NaClO3 (298.15 K) by measurement -> heat capacity 105 J/(mol K)
SrI2 (298 K) by measurement -> heat capacity 81.63 J/(mol K)
ZrO2 (293 K) by measurement -> heat capacity 55.5 J/(mol K)
Pt (at STP) by measurement -> heat capacity 26.1 J/(mol K)
Co by measurement -> heat capacity 24.9 J/(mol K)
Al (listed as cv, with cp - cv neglected, 298 K) by measurement -> heat capacity 24.5 J/(mol K)
Al (fcc, 273 to 373 K) by measurement -> heat capacity 24.2 J/(mol K)
Er (hexagonal, 273 K) by measurement -> heat capacity 27.8 J/(mol K)
Pb3O4 (tetragonal, 298 K) by measurement -> heat capacity 147.02 J/(mol K)
C (graphite) by measurement -> heat capacity 8.41 J/(mol K)
Au (293 K) by measurement -> heat capacity 25.72 J/(mol K)
ZnSiO3 (298 K) by measurement -> heat capacity 84.8 J/(mol K)
Pu (mean over 0 to 100 °C, 273 to 373 K) by measurement -> heat capacity 34.2 J/(mol K)
Ga (orthorhombic) by measurement -> heat capacity 26.3 J/(mol K)
B (300 K) by measurement -> heat capacity 11.17 J/(mol K)
LiNO3 (298 K) by measurement -> heat capacity 83.3 J/(mol K)
BaCO3 by measurement -> heat capacity 91.14 J/(mol K)
Cu (Fm-3m, fcc, 99.95% pure, 293 K) by measurement -> heat capacity 24.5 J/(mol K)
Si (cubic) by measurement -> heat capacity 20.05 J/(mol K)
NiTe2 (298.15 K) by measurement -> heat capacity 75.9 J/(mol K)
Np (298.15 K) by measurement -> heat capacity 29.62 J/(mol K)
Fe (298.15 K) by measurement -> heat capacity 25.25 J/(mol K)
BiNbO4 (298.15 K) by measurement -> heat capacity 121.3 J/(mol K)
Zr (P63/mmc, polycrystal, hcp, commercially pure grade 702, may contain Hf, 273 to 373 K) by measurement -> heat capacity 26 J/(mol K)
Pb (approximate, constant pressure) by measurement -> heat capacity 26.9 J/(mol K)
P (black, 298 K) by measurement -> heat capacity 21.59 J/(mol K)
U (mean over 0-100 °C, 273 to 373 K) by measurement -> heat capacity 28.6 J/(mol K)
CaCl2(H2O)4 (298 K) by measurement -> heat capacity 248 J/(mol K)
SiO2 (mean over range, 273 to 373 K) by measurement -> heat capacity 48 J/(mol K)
Ca3(PO4)2 (α, 298.15 K) by measurement -> heat capacity 231.6 J/(mol K)
Pb (mean over temperature range, 293 to 373 K) by measurement -> heat capacity 26 J/(mol K)
Ho2O3 (Ia-3, Mn2O3 type, 298 K) by measurement -> heat capacity 115.2 J/(mol K)